Experimental results

Task: give the experimental result for LuRuB2 (powder, LuRuB2 type).
Answer: superconducting temperature 10 K

Q: What superconducting temperature has been measured for Mo5Os3?
A: 5.7 K.

Q: What superconducting temperature has been measured for YBa2Cu3O6.9 (zero resistance, approximate oxygen content, annealed at 600 C in air)?
A: 78 K.

Q: What superconducting temperature has been measured for Zr?
A: 0.63 K.

Task: give the experimental result for Rb2CsC60 (fulleride).
Answer: superconducting temperature 32 K

Task: give the experimental result for Nb0.63Ti0.37 (annealed 16 h at 1300 C).
Answer: superconducting temperature 9.2 K

Task: give the experimental result for MgB2 (film, onset, best sputtered c-axis oriented films annealed in Mg, below bulk value).
Answer: superconducting temperature 35 K

Task: give the experimental result for HgBa2Ca6Cu7O16 (P4/mmm, Hg-1267, optimal oxygen content, excess oxygen delta omitted from formula).
Answer: superconducting temperature 88 K